TbCo4B (P6/mmm, CeCo4B type, 298 K) | experimental | unit cell a = 4.998 Å